Measured properties

compound & method & unit cell \\
\hline
Pd25Ge9 (P-3) & experiment & a = 7.35 Å, c = 10.6 Å \\
BN (P63mc, powder, wurtzite) & experiment & c = 4.18 Å \\
CeO2 (cubic) & experiment & a = 5.41 Å \\
CdYb4S7 (monoclinic) & experiment & a = 12.6 Å, b = 3.74 Å, c = 11.35 Å \\
CeRh (CrB type) & experiment & b = 10.986 Å \\
LaCo5H4.2 (γ) & experiment & a = 9.495 Å, b = 5.381 Å, c = 3.966 Å \\
HI (low-temperature, face-centred tetragonal, face-centred tetragonal cell, 4.2 K) & experiment & a = 5.987 Å \\
Rb2Co2(SO4)3 (P213, langbeinite) & experiment & a = 10.026 Å \\
Mg6Pd (F-43m, ρ-phase) & experiment & a = 20.1 Å \\
Pb9Cu8Ag3Cl21O8(H2O)9 (tetragonal) & experiment & a = 15.4 Å \\
Ca3Si(OH)6(CO3)(SO4)(H2O)12 (thaumasite, 230 K) & experiment & a = 11.037 Å, c = 10.393 Å \\
MoAlP2O9 (P4/ncc) & experiment & a = 8.803 Å, c = 8.697 Å \\